{"formula": "Ba0.917Ca0.083TiO3 (ceramic, poled, low signal, 298 K)", "source": "experimental", "piezoelectric coefficient e15 [C/m²]": 10.9}
{"formula": "LiTaO3", "source": "experimental", "piezoelectric coefficient e15 [C/m²]": 2.64}